| compound | Curie temperature [°C], experimental |
|---|---|
| CrO2 (P42/mnm, film, rutile, epitaxial single-crystal film on rutile TiO2, approximate) | 120 |
| CrO2 (large particles) | 119 |
| MnBi (approximate value, near 50 at.% Bi) | 370 |
| Sr0.5Ca0.5Fe12O19 (ceramic, magnetoplumbite) | 470 |
| Fe3O4 (magnetite, natural secondary magnetite in suevite, measured in argon, irreversible curve) | 580 |
| MnSb (P63/mmc, hexagonal, NiAs type) | 314 |
| NiMn0.02Fe1.25Al0.75O4 (polycrystal) | 275 |
| Ni0.8167Fe0.1387V0.0446 | 371 |
| CrO2 (P42/mnm, rutile) | 114 |
| Cr2.12(CN)6 (mixed-valence Cr(II,III) Prussian blue analogue) | -3 |
| Fe0.97Ge0.03 (bcc, about 0.03 at.% C added) | 770 |
| Mg0.9Mn0.1Fe2O4 (spinel) | 290 |
| Ba2Zn2Fe12O22 (hexagonal) | 130 |
| MnAs (from resistance anomaly; first-order transition with thermal hysteresis) | 47 |
| Li0.5Fe2.5O4 (inverse spinel) | 670 |
| Mn0.79Zn0.21Fe2O4 (ceramic, spinel) | 210 |